Measured properties

LiYF4 (I41/a, absorption edge of 0.5 mm thick Nd-doped crystal, thickness dependent, VUV absorption) was studied experimentally, and its optical gap equals 10.77 eV.

ZnO (film, direct, n-type, Al-doped (1.62% Al in starting solution), optical transmission) was studied experimentally, and its optical gap equals 3.31 eV.

As measured, C (amorphous, film, diamond-like carbon, laser-ablated from graphite, 248 nm, 1.4e8 W/cm2, 15-27% sp2) is found to have an optical gap of 1.7 eV.

ZnO (P63mc, film, wurtzite, sol-gel, solution 2, preheated 300 C, annealed 500 C, optical transmittance) was studied experimentally, and its optical gap equals 3.28 eV.

NiO (approximate, O 2p to Ni 3d charge transfer) was studied experimentally, and its optical gap equals 4.0 eV.

Eu2O3 (Ia-3, film, C-form, UV absorption edge, 298 K) was studied experimentally, and its optical gap equals 4.48 eV.

Cu3N (film, indirect, sputtered in pure N2 at 5.0 Pa, Tauc plot) was studied experimentally, and its optical gap equals 1.49 eV.

CdO (polycrystal, indirect, degenerate n-type, annealed at 800 C, Burstein shifted, photocurrent spectroscopy) was studied experimentally, and its optical gap equals 1.06 eV.